Experimental results

| composition | melting point [K], measured |
|---|---|
| ZnKP3O9 | 1110 |
| Pt0.826Rh0.174 | 2120 |
| Al2O3 (R-3c, corundum structure) | 2320 |
| AlAg2 (cph) | 1000 |
| InP | 1340 |
| TiB (orthorhombic, incongruent, peritectic) | 2460 |
| ZnGeP2 (tetragonal) | 1300 |
| Co3Nd2(NO3)12(H2O)24 (congruent, tetracosahydrate) | 369 |
| TeBr4 | 661 |
| Cu9Gd2 (congruent) | 1200 |
| YB12 (Fm-3m, UB12 type) | 2470 |
| PbSe (Fm-3m, halite) | 1340 |
| H2 (solid, triple point, equilibrium ortho-para hydrogen) | 14 |
| Kr (solid, triple point, 549 mm Hg) | 116 |
| Ar (solid) | 83 |
| ZnGeAs2 (approximate) | 1150 |
| Na2SO4(H2O)10 (incongruent) | 306 |
| Al65Cu20Fe15 (icosahedral quasicrystal, dodecahedral polygrain of 30 um edge) | 1160 |
| MgO | 3120 |
| TlI (I) | 715 |
| Al63Cu24Fe13 (icosahedral quasicrystal) | 1140 |
| Ca2Al2SiO7 | 1870 |
| B (R-3m, β-rhombohedral) | 2350 |
| Na5Al3F14 (P4/mnc, chiolite, incongruent) | 1010 |
| YB4 (P4/mbm, UB4 type) | 2880 |
| Mo2C (hexagonal) | 2800 |
| Cd3As2 (I41cd, α, tetragonal) | 994 |
| U0.4Th0.6O2 | 3430 |
| B5H11 | 150 |
| MnSi2 (tetragonal) | 1420 |
| In (fct) | 430 |
| Ti2O3 (R-3c, corundum structure) | 2170 |